Measured properties

Task: give the experimental result for In2Se3 (α1, hexagonal).
Answer: unit cell a = 4.02 Å, c = 19.2 Å

Q: What unit cell has been measured for Zr0.830Y0.170O1.915 (film, cubic, in multiphase coating annealed 1000 h at 1200 C, 15.8 wt% yttria)?
A: a = 5.14 Å.

Task: give the experimental result for V7Al45 (α').
Answer: unit cell a = 25.6 Å, b = 7.621 Å, c = 11.08 Å

Task: give the experimental result for Te2Cl (Pnam setting).
Answer: unit cell a = 14.82 Å, b = 12.81 Å, c = 4 Å

Q: What unit cell has been measured for MgB1.8O0.2 (P6/mmm, polycrystal, AlB2 type)?
A: a = 3.085 Å, c = 3.523 Å.

Task: give the experimental result for Cu2ZnSiSe4 (orthorhombic).
Answer: unit cell b = 6.72 Å

Q: What unit cell has been measured for Pr2(SO4)3(H2O)8?
A: a = 13.694 Å, b = 6.803 Å.

Q: What unit cell has been measured for UAl0.65Mn1.35 (P63/mmc, MgZn2 type (C14))?
A: a = 5.191 Å, c = 8.192 Å.

Q: What unit cell has been measured for NaSr3Be3B3O9F4 (R3m)?
A: a = 10.447 Å, c = 8.309 Å.

Q: What unit cell has been measured for Er2(SO4)3 (R-3, trigonal high-temperature)?
A: a = 9.18 Å, c = 22.39 Å.

Task: give the experimental result for K2ThF6 (P-62m, β1, hexagonal).
Answer: unit cell a = 6.565 Å, c = 3.815 Å

Q: What unit cell has been measured for KMnF5 (powder, hexagonal)?
A: a = 11.44 Å, c = 8.208 Å.

Q: What unit cell has been measured for CsCaF3 (Pm-3m, powder, cubic perovskite)?
A: a = 4.523 Å.

Task: give the experimental result for CsVO3 (NH4VO3 type).
Answer: unit cell a = 5.385 Å, b = 12.2 Å, c = 5.788 Å

Task: give the experimental result for Mo2C (α, orthorhombic, nominal composition Mo0.65C0.35).
Answer: unit cell a = 4.736 Å, b = 6.024 Å, c = 5.217 Å

Task: give the experimental result for HoMg (Pm-3m, CsCl type, 298 K).
Answer: unit cell a = 3.77 Å

Task: give the experimental result for (NO)3Gd2(NO3)9 (P4132).
Answer: unit cell a = 13.397 Å

Task: give the experimental result for MnY4S7 (monoclinic, Y5S7 type).
Answer: unit cell a = 12.636 Å, b = 3.79 Å, c = 11.443 Å

Q: What unit cell has been measured for YbGaZn7O10 (R-3m, (1,7)-type)?
A: a = 3.3 Å, c = 72.07 Å.

Q: What unit cell has been measured for ZnNa0.79K0.21PO4 (P63)?
A: a = 17.609 Å, c = 8.112 Å.

Q: What unit cell has been measured for Cr7C3 (hexagonal, reaction layer in SiC/Cr diffusion bond)?
A: a = 13.976 Å, c = 4.54 Å.

Q: What unit cell has been measured for GeTe (cubic, 663 K)?
A: a = 5.98 Å.

Q: What unit cell has been measured for Pd9Si2 (orthorhombic)?
A: a = 9.414 Å, b = 7.419 Å, c = 9.055 Å.

Q: What unit cell has been measured for PbWO4 (I41/a, scheelite)?
A: a = 5.44 Å, c = 12.01 Å.

Task: give the experimental result for FeSbS (gudmundite).
Answer: unit cell a = 6.02 Å, b = 5.93 Å, c = 6.02 Å

Task: give the experimental result for CdTe (zinc-blende).
Answer: unit cell a = 6.481 Å

Task: give the experimental result for K2Zr(S2O7)3(H2SO4).
Answer: unit cell a = 7.591 Å, b = 11.02 Å, c = 13.376 Å

Task: give the experimental result for TiCl2 (P-3m1, CdI2 type).
Answer: unit cell a = 3.561 Å, c = 5.875 Å

Task: give the experimental result for Mg2InSbO6 (rhombohedral Mg3TeO6 type).
Answer: unit cell a = 8.768 Å, c = 10.496 Å

Q: What unit cell has been measured for La0.8Ca0.2Cr0.78Co0.1Cu0.12O3 (powder, orthorhombic perovskite)?
A: a = 5.459 Å, b = 7.724 Å, c = 5.466 Å.

Task: give the experimental result for CuCr2O4 (tetragonally distorted spinel).
Answer: unit cell a = 8.532 Å

Q: What unit cell has been measured for Bi14ThFe4Ti8O45?
A: a = 5.43 Å, b = 5.445 Å, c = 41.28 Å.